Measured properties

Experiment gives AlN (P63mc, wurtzite, E1, unstrained) a zone-centre TO phonon of 667.2 cm⁻¹.

Experiment gives GaAs (F-43m, zincblende, 4 K) a zone-centre TO phonon of 273 cm⁻¹.

Experiments find that CdTe0.94Se0.06 (local mode of Se, not main mode, 80 K) has a zone-centre TO phonon of 175 cm⁻¹.

Experiment gives InSb (400 K) a zone-centre TO phonon of 178.3 cm⁻¹.

Experiment gives C (film, diamond, boron-doped CVD film, grown with 1% methane) a zone-centre TO phonon of 1331.2 cm⁻¹.

Experiments find that ZnS0.072Se0.928 (lower of two TO modes) has a zone-centre TO phonon of 207 cm⁻¹.

Experiment gives InP (F-43m, zincblende, 298 K) a zone-centre TO phonon of 307 cm⁻¹.

Experiments find that C (diamond, natural diamond) has a zone-centre TO phonon of 1332.5 cm⁻¹.

Experiments find that ZnTe (F-43m, sphalerite) has a zone-centre TO phonon of 177 cm⁻¹.

Experiments find that KCl (Fm-3m, film, NaCl structure, 200 K) has a zone-centre TO phonon of 146 cm⁻¹.

Experiment gives CaF2 (Fm-3m, fluorite) a zone-centre TO phonon of 260 cm⁻¹.

Experiments find that CoO (Fm-3m, NaCl structure) has a zone-centre TO phonon of 349 cm⁻¹.